Laboratory data

composition	ferroelectric Curie temperature (measured) [K]
AgNbO3 (ferrielectric phase, on heating)	345
LiNbO3 (hexagonal)	1470